Q: What static permittivity has been measured for NaNO2 (orthorhombic, eps11, unclamped, along a)?
A: 7.4.

Task: give the experimental result for H2O (ice, 233 K).
Answer: static permittivity 101.9

Q: What static permittivity has been measured for SrTiO3 (film, approximate, 50 nm ALD film crystallized at 550-600 C)?
A: 85.

Q: What static permittivity has been measured for Al2O3 (ceramic, at 1 MHz, 99.8% pure, zero porosity)?
A: 9.7.